Measured properties

| composition | resistivity [μΩ cm], experimental |
|---|---|
| V2O3 (high-temperature metallic phase, along c, 273 K) | 560 |
| Hf (electrical conductivity, 298 K) | 36 |
| AuIn2 (Au fcc / In sc, 273 K) | 6.3 |
| Gd72Au28 (amorphous, film, 4.2 K) | 105 |
| Mg (P63/mmc, hcp, in the basal plane, 298 K) | 4.2 |
| Cu0.1403Au0.8597 (300 K) | 7.5 |
| K (328 K) | 8.4 |
| Ti (polycrystal, as-cast, 298 K) | 48 |